Task: give the experimental result for PbI2.
Answer: melting point 398 °C

Task: give the experimental result for Y3Al5O12 (garnet).
Answer: melting point 1960 °C

Q: What melting point has been measured for Cd(NO3)2(H2O)4 (orthorhombic)?
A: 60 °C.

Q: What melting point has been measured for PuF6 (under 511 mm Hg pressure)?
A: 51 °C.

Q: What melting point has been measured for (NO)2S2O7?
A: 233 °C.

Q: What melting point has been measured for ZrN?
A: 2910 °C.

Task: give the experimental result for AlAs (F-43m, zincblende, under 1 atm As).
Answer: melting point 1740 °C

Task: give the experimental result for Na2Cr2O7 (anhydrous salt, after dehydration of dihydrate).
Answer: melting point 356 °C